Measured properties

## Al (adiabatic, 0 K)
Experimental results
elastic constant C44: 31.6 GPa

## WC
Experimental results
elastic constant C44: 328 GPa